Values from experiment

formula, source, resistivity [μΩ cm]
"Pt0.9Ir0.1 (alloy wire, nominal 90/10 composition, 293 K)", measured, 23